composition, source, thermal conductivity [W/(m K)]
Al2O3 (approximate), measured, 25
W (400 K), measured, 159
"Si80Ge20P2 (polycrystal, n-type, nanograined, ball-milled and hot-pressed, 298 K)", measured, 2.5
"SiC (ceramic, pressureless sintered, 298 K)", measured, 84
"MgAl2O4 (ceramic, dense, fine-grained, typical value, 773 K)", measured, 9
Zn (hcp), measured, 119.5
UO2 (373 K), measured, 8.24
Pr (300 K), measured, 12.5